## Zn2Cu(AsO4)2 (stranskiite, printed as specific gravity)
Measured results
density: 5.23 g/cm³

## FePO4(H2O)2
Measured results
density: 2.76 g/cm³

## SiB4 (R-3m, boron-carbide type, 300 K)
Measured results
density: 2.41 g/cm³

## Cu (commercial purity, electrolytic tough pitch, 293 K)
Measured results
density: 8.9 g/cm³

## KMg3AlSi3O10(OH)2 (phlogopite)
Measured results
density: 2.75 g/cm³

## Fe (Im-3m, bcc, 298 K)
Measured results
density: 7.85 g/cm³

## PbCl2 (orthorhombic, 298 K)
Measured results
density: 5.98 g/cm³

## CuHoPbSe3 (orthorhombic)
Measured results
density: 7.806 g/cm³

## Co(NO3)2(H2O)6 (298 K)
Measured results
density: 1.883 g/cm³

## (KSO3)2NH
Measured results
density: 2.515 g/cm³

## CaSO4 (288 to 298 K)
Measured results
density: 2.96 g/cm³

## Na3(CrMo6O24H6)(H2O)8 (P-1, X-ray density)
Measured results
density: 2.99 g/cm³

## Y (293 K)
Measured results
density: 4.45 g/cm³

## Ru0.5Os0.5AsS (P21/c, arsenopyrite type, 298 K)
Measured results
density: 8.47 g/cm³

## CaAl2SiO6 (kushiroite)
Measured results
density: 3.4 g/cm³

## Ho (P63/mmc, hcp, 298 K)
Measured results
density: 8.78 g/cm³

## FeS2 (marcasite)
Measured results
density: 4.8813 g/cm³

## MnCl2 (hexagonal, 298 K)
Measured results
density: 2.98 g/cm³

## Fe (soft iron)
Measured results
density: 7.85 g/cm³

## Ag2Te (cubic, form I, 1098 K)
Measured results
density: 7.702 g/cm³

## Ca2Mg5Si8O22F2 (fluor-tremolite)
Measured results
density: 3.018 g/cm³

## ZnF2 (P42/mnm, rutile, X-ray density, 296 K)
Measured results
density: 4.95 g/cm³

## Be (293 K)
Measured results
density: 1.816 g/cm³

## Cu1.60S (F-43m, geerite, calculated from X-ray cell)
Measured results
density: 5.61 g/cm³

## Pr2Si2O7 (P21/c, powder, type G (pseudo-orthorhombic, P21/n))
Measured results
density: 4.9 g/cm³

## BiOBr
Measured results
density: 8.1 g/cm³

## Co81P19 (amorphous)
Measured results
density: 7.97 g/cm³

## Y2Si2O7 (α, theoretical (X-ray) density)
Measured results
density: 4.18 g/cm³

## SiC (discontinuous fibre)
Measured results
density: 3.2 g/cm³

## Zr2Be17 (powder)
Measured results
density: 3.15 g/cm³

## Al2O3 (R-3c, corundum, printed as specific gravity)
Measured results
density: 4.02 g/cm³

## Gd3Ga5O12 (ceramic, cubic, Cr, Ce-doped)
Measured results
density: 7.09 g/cm³